| composition | density [g/cm³], experimental |
|---|---|
| CsAl(SeO4)2(H2O)12 (alum) | 2.232 |
| Pd82Si18 (amorphous, 298 K) | 10.2 |
| Na2B4O7(H2O)10 (borax, particle specific gravity) | 1.7 |
| K3Ga3Ge7S20 (monoclinic, calculated from X-ray cell, 153 K) | 2.89 |
| AlBeSiO4(OH) (euclase, approximate, natural mineral) | 3 |
| WSi2 (I4/mmm, C11b) | 9.86 |
| CdS (F-43m, sphalerite) | 4.826 |
| Ba3ZnTa2O9 (P-3m1, 1:2 ordered hexagonal perovskite, theoretical density from lattice parameters) | 7.92 |
| Gd33Co67 (amorphous) | 8.5 |
| CaS (Fm-3m, powder, NaCl type, 299 K) | 2.594 |
| Nb2N (hexagonal close-packed) | 8.08 |
| BaI2 (Eu-doped) | 5.15 |
| Zn2Ti0.8Zr0.2O4 (α) | 5.27 |
| Mg (293 K) | 1.735 |
| MgAl2O4 (Fd-3m, spinel, at STP) | 3.583 |
| CaMn2Be3(SiO4)3 (trimerite) | 3.5 |
| CoNbSn (F-43m, MgAgAs type, X-ray density) | 8.54 |
| Pb6Sb14S27 (zinckenite) | 5.21 |
| Cd(OH)2 (listed as trigonal or amorphous, 288 K) | 4.79 |
| RbF (Fm-3m, NaCl structure, X-ray density, 298 K) | 3.844 |
| FeNi2S4 (Fd-3m, violarite, spinel type, 298 K) | 4.725 |
| Y2O3 | 5 |
| NaAl(SO4)2(H2O)12 (cubic) | 1.67 |
| Bi (298 K) | 9.79 |